{"formula": "Tl2Ba2CaCu1.96Co0.04O8 (ceramic, Tl-2212, nominal cations, 300 K)", "source": "experimental", "Seebeck coefficient [μV/K]": 2.7}
{"formula": "Cu3TbTe3 (P-3, 2e+20 carriers per cm³, trigonal)", "source": "experimental", "Seebeck coefficient [μV/K]": 225}
{"formula": "W (100 K)", "source": "experimental", "Seebeck coefficient [μV/K]": -4.04}
{"formula": "Ge0.3Si0.7 (1.5e+20 carriers per cm³, n-type, P-doped, 973 K)", "source": "experimental", "Seebeck coefficient [μV/K]": -279}
{"formula": "Pd (older Pb reference scale, 200 K)", "source": "experimental", "Seebeck coefficient [μV/K]": -4.85}
{"formula": "GdB4", "source": "experimental", "Seebeck coefficient [μV/K]": -6.9}
{"formula": "Fe (300 K)", "source": "experimental", "Seebeck coefficient [μV/K]": 15}
{"formula": "Pb0.995Sn0.005Te0.997I0.003 (6.1e+19 carriers per cm³, cubic, n-type, 298 K)", "source": "experimental", "Seebeck coefficient [μV/K]": -51}
{"formula": "Sb2Te3 (1.1e+20 carriers per cm³, p-type bulk crystal, in the basal plane)", "source": "experimental", "Seebeck coefficient [μV/K]": 83}
{"formula": "Zn", "source": "experimental", "Seebeck coefficient [μV/K]": 2.9}
{"formula": "Cr7C3 (298 K)", "source": "experimental", "Seebeck coefficient [μV/K]": -10.8}
{"formula": "CdSb (2e+15 carriers per cm³, undoped, p-type, 298 K)", "source": "experimental", "Seebeck coefficient [μV/K]": 100}
{"formula": "Mo2B5", "source": "experimental", "Seebeck coefficient [μV/K]": 3.2}
{"formula": "Ba (300 K)", "source": "experimental", "Seebeck coefficient [μV/K]": 12.1}
{"formula": "Zn (P63/mmc, hcp, along c)", "source": "experimental", "Seebeck coefficient [μV/K]": 0.4}
{"formula": "Cd1.2Zn1.8As2 (1.1e+16 carriers per cm³)", "source": "experimental", "Seebeck coefficient [μV/K]": -820}
{"formula": "Au (573 K)", "source": "experimental", "Seebeck coefficient [μV/K]": 3.1}
{"formula": "Ag (273 K)", "source": "experimental", "Seebeck coefficient [μV/K]": 1.3}
{"formula": "Ni0.76Al0.24 (Pm-3m, L1_2, smoothed values, 500 K)", "source": "experimental", "Seebeck coefficient [μV/K]": 7.9}
{"formula": "Pr (polycrystal, negative peak near magnetic transition, 23 K)", "source": "experimental", "Seebeck coefficient [μV/K]": -8.7}
{"formula": "LaS1.489 (cation-deficient R3-xS4 phase, metallic conduction, 773 K)", "source": "experimental", "Seebeck coefficient [μV/K]": -153}
{"formula": "GeTe (amorphous, film, 1e+18 carriers per cm³, p-type, approximate, independent of temperature, Hall carrier density order of magnitude)", "source": "experimental", "Seebeck coefficient [μV/K]": 900}
{"formula": "Bi2Se3 (2.1e+19 carriers per cm³, tetradymite-type, n-type, in the basal plane, 300 K)", "source": "experimental", "Seebeck coefficient [μV/K]": -59}
{"formula": "Tm (500 K)", "source": "experimental", "Seebeck coefficient [μV/K]": 2.7}